Measured properties

Sn (solid-vapour, at the melting point) | lab-measured | mean surface energy 0.685 J/m²
Fe (α, bcc, best value, extrapolated to 0 K, 0 K) | lab-measured | mean surface energy 2.37 J/m²